Experimental results

| formula | Pockels coefficient [pm/V], experimental |
|---|---|
| Na3Li(CrO4)2(H2O)6 (at 500 nm, r22, unclamped) | 0.92 |
| KH2AsO4 (tetragonal, point group -42m, r41) | 12.5 |
| LiNbO3 (R3c, r22, unclamped, light along x3, field along x1) | 6.7 |
| LiNbO3 (approximate) | 30 |
| ZnS (P63mc, at 633 nm, wurtzite, r13, unclamped) | 0.92 |
| CdTe | 4.5 |
| BaTiO3 (r33) | 80 |
| CdS (P63mc, at 633 nm, wurtzite, r13, clamped) | 1.1 |
| CdS (at 633 nm, r33, clamped, hexagonal 6mm) | 2.4 |
| ZnS (r41, 298 K) | 2 |
| LiNbO3 (at 633 nm, r13, unclamped) | 10 |
| Bi4(GeO4)3 (r41, unclamped, at 450-620 nm) | 1.03 |
| KH2PO4 (at 546 nm, tetragonal -42m, r63, unclamped) | 10.3 |
| CdS (at 633 nm, hexagonal 6mm, r51) | 1.6 |
| NaNO2 (at 546 nm, mm2, r61, unclamped, X2 as polar axis) | -3 |
| Ba2NaNb5O15 (at 633 nm, orthorhombic, r23, high frequency (clamped)) | 8 |
| ZnTe (at 690 nm, cubic, point group -43m, r41) | 3.97 |
| GaAs (F-43m, at 1310 nm, zincblende, r41, clamped, from unclamped value and measured elastooptic p44, high-resistivity Cr-doped) | -1.46 |
| BaTiO3 (at 546 nm, tetragonal, effective rc = r33 - r13(no/ne)^3, unclamped) | 108 |
| HgS (at 633 nm, trigonal (32), r41, clamped) | 1.4 |
| Ca2Nb2O7 (at 633 nm, r22, clamped, near 60 MHz) | 25.5 |
| LiNbO3 (at 500 nm, r22 = -r12 = -r61) | 6.6 |
| LiNbO3 (r22) | 6.8 |
| KH2AsO4 (at 550 nm, r63, unclamped) | 10.9 |
| BaTiO3 (at 546 nm, tetragonal 4mm, r51, clamped) | 820 |
| Ag3AsS3 (R3c, at 633 nm, proustite, r22, unclamped) | 1.05 |
| ZnTe (at 569 nm, cubic (-43m), r41, unclamped) | 4.5 |
| ZnS (at 633 nm, β, r41, low frequency, unclamped) | 2.1 |
| NH4H2PO4 (at 632.8 nm, r63, clamped, 298 K) | 4.05 |
| Ba2NaNb5O15 (at 633 nm, orthorhombic, r42, low frequency (unclamped)) | 92 |
| LiTaO3 (rhombohedral, 3m, r13, clamped) | 7.9 |
| BaTiO3 (at 546 nm, tetragonal 4mm, r51, unclamped) | 1640 |